Measured properties

compound, source, heat capacity [J/(mol K)]
Pb5Ge3O11 (298 K), experimental, 467
Cu(NO3)2(H2O)6, experimental, 408
"Fe (polycrystal, commercial-purity Armco iron)", experimental, 25.2
"C (graphite, 293 K)", experimental, 8.55